According to lab measurements, ZrO2 (P21/c, monoclinic, 298 K) has a formation enthalpy of -1094 kJ/mol.

According to lab measurements, AgCl (298 K) has a formation enthalpy of -127.06 kJ/mol.

In the laboratory, MgFe2O4 (Fd-3m, magnesioferrite, 298.15 K) shows a formation enthalpy of -1427 kJ/mol.

In the laboratory, KO2 (tetragonal) shows a formation enthalpy of -284 kJ/mol.

According to lab measurements, PbBr2 (298 K) has a formation enthalpy of -277.4 kJ/mol.

In the laboratory, C (diamond, 298.15 K) shows a formation enthalpy of 1.85 kJ/mol.

In the laboratory, Cu2O (cuprite, 298 K) shows a formation enthalpy of -170.8 kJ/mol.

In the laboratory, As2O5 (298 K) shows a formation enthalpy of -921 kJ/mol.

According to lab measurements, FeO (298 K) has a formation enthalpy of -266 kJ/mol.

According to lab measurements, VN0.465 (298 K) has a formation enthalpy of -132.2 kJ/mol.

In the laboratory, Ce(NO3)3(H2O)4 (tetrahydrate) shows a formation enthalpy of -2498.3 kJ/mol.

According to lab measurements, Fe7S8 (sulfur-rich pyrrhotite, 298 K) has a formation enthalpy of -736.4 kJ/mol.

In the laboratory, Cd3N2 (anti-Tl2O3 type) shows a formation enthalpy of 162 kJ/mol.

In the laboratory, LaF3 (hexagonal, 298 K) shows a formation enthalpy of -1731.8 kJ/mol.

In the laboratory, CoO (298 K) shows a formation enthalpy of -238.9 kJ/mol.

According to lab measurements, ZnSe (α, third-law evaluation, 298.15 K) has a formation enthalpy of -170.5 kJ/mol.

In the laboratory, Ca2Pb (298 K) shows a formation enthalpy of -212 kJ/mol.

According to lab measurements, LaNi4Mn (298 K) has a formation enthalpy of -133.9 kJ/mol.

In the laboratory, La2S3 (rhomb, 298 K) shows a formation enthalpy of -1184.1 kJ/mol.

According to lab measurements, SrBr2(H2O)6 has a formation enthalpy of -2527 kJ/mol.

In the laboratory, AlI3 (298 K) shows a formation enthalpy of -314 kJ/mol.

In the laboratory, SnCl2 (298 K) shows a formation enthalpy of -333 kJ/mol.

According to lab measurements, HfB2 (hexagonal, 298 K) has a formation enthalpy of -328.9 kJ/mol.

According to lab measurements, BeBr2(NH3)6 (298.15 K) has a formation enthalpy of -1148.1 kJ/mol.

In the laboratory, Al2O3(H2O)3 (monoclinic, 298 K) shows a formation enthalpy of -2586.5 kJ/mol.

According to lab measurements, Hg2WO4 (298 K) has a formation enthalpy of -958 kJ/mol.

According to lab measurements, Zn3N2 (cubic, Tl2O3 type) has a formation enthalpy of -28.9 kJ/mol.

In the laboratory, MgSO3(H2O)3 (298 K) shows a formation enthalpy of -1931.8 kJ/mol.

In the laboratory, Fe0.95O (Fm-3m, rocksalt, 298 K) shows a formation enthalpy of -266.1 kJ/mol.

According to lab measurements, Ca(H2PO4)2(H2O) (298 K) has a formation enthalpy of -3418 kJ/mol.

In the laboratory, MgTi2O5 (298 K) shows a formation enthalpy of -2508.1 kJ/mol.

According to lab measurements, CaTiO3 (Pnma, perovskite, 298.15 K) has a formation enthalpy of -1661 kJ/mol.